Reported measurements

Q: What cohesive energy has been measured for Ba (sublimation enthalpy to atoms)?
A: 179.1 kJ/mol.

Task: give the experimental result for Tl (P63/mmc, hcp, standard enthalpy of atomization, 298 K).
Answer: cohesive energy 182 kJ/mol

Task: give the experimental result for Ti (enthalpy of atomisation, 298 K).
Answer: cohesive energy 473 kJ/mol

Q: What cohesive energy has been measured for Na (standard enthalpy of atomisation)?
A: 108.2 kJ/mol.

Task: give the experimental result for Cs (atomization energy).
Answer: cohesive energy 76.6 kJ/mol

Task: give the experimental result for Ir (standard enthalpy of atomization, 298 K).
Answer: cohesive energy 665 kJ/mol

Q: What cohesive energy has been measured for Th (enthalpy of vaporization at 298 K, 298 K)?
A: 598 kJ/mol.

Q: What cohesive energy has been measured for Sb (enthalpy of atomization at 298 K, 298 K)?
A: 259 kJ/mol.

Task: give the experimental result for Te (standard atomisation enthalpy at 298 K, 298.15 K).
Answer: cohesive energy 199.2 kJ/mol

Q: What cohesive energy has been measured for Np (0 K)?
A: 465 kJ/mol.

Task: give the experimental result for Cs (atomisation enthalpy).
Answer: cohesive energy 80 kJ/mol

Q: What cohesive energy has been measured for C (graphite, atomization enthalpy at 298 K, 298 K)?
A: 715 kJ/mol.

Task: give the experimental result for Sb (enthalpy of formation of monatomic gas at 298 K, 298 K).
Answer: cohesive energy 268.2 kJ/mol

Task: give the experimental result for Se (enthalpy of atomization at 298 K, 298 K).
Answer: cohesive energy 233 kJ/mol

Task: give the experimental result for Sr (enthalpy of atomisation at 298.15 K, 298.15 K).
Answer: cohesive energy 164.4 kJ/mol

Task: give the experimental result for Fe (bcc, heat of atomization at 298 K, 298 K).
Answer: cohesive energy 405 kJ/mol

Task: give the experimental result for K (heat of sublimation at 25 C, 298 K).
Answer: cohesive energy 90 kJ/mol

Task: give the experimental result for Ce (sublimation enthalpy at 25 C, 298 K).
Answer: cohesive energy 422.6 kJ/mol

Task: give the experimental result for Pr (enthalpy of atomisation).
Answer: cohesive energy 355.6 kJ/mol

Q: What cohesive energy has been measured for Tl (enthalpy of formation of monatomic gas at 298 K, 298 K)?
A: 181 kJ/mol.

Q: What cohesive energy has been measured for Zn (hcp, atomization enthalpy at 298 K, 298 K)?
A: 130.7 kJ/mol.

Q: What cohesive energy has been measured for Mg (standard enthalpy of atomisation from standard state, not 0 K)?
A: 146.4 kJ/mol.

Q: What cohesive energy has been measured for C (Fd-3m, diamond, standard atomisation enthalpy, approximate, 298 K)?
A: 717 kJ/mol.

Q: What cohesive energy has been measured for Ta (atomization enthalpy of standard state, 298 K)?
A: 782 kJ/mol.

Task: give the experimental result for Sr (molar sublimation enthalpy).
Answer: cohesive energy 177.1 kJ/mol

Q: What cohesive energy has been measured for Ag (enthalpy of atomization at 298 K, from standard state, 298 K)?
A: 284.9 kJ/mol.

Q: What cohesive energy has been measured for Sm (enthalpy of sublimation)?
A: 206.7 kJ/mol.

Task: give the experimental result for Ga (enthalpy of atomization at 298 K, 298 K).
Answer: cohesive energy 289 kJ/mol

Q: What cohesive energy has been measured for Ru (P63/mmc, A3 (hcp), enthalpy of sublimation at 298 K, 298 K)?
A: 651.4 kJ/mol.

Task: give the experimental result for Re (0 K).
Answer: cohesive energy 774 kJ/mol

Q: What cohesive energy has been measured for Mn (sublimation enthalpy to monatomic gas at 298 K, 298 K)?
A: 280.7 kJ/mol.

Q: What cohesive energy has been measured for Ga (atomisation enthalpy at 298 K, from standard state, 298 K)?
A: 288.7 kJ/mol.